According to lab measurements, Mg0.85Fe0.15SiO3 (orthopyroxene, quasi-longitudinal, along [011]) has a longitudinal speed of sound of 7.8 km/s.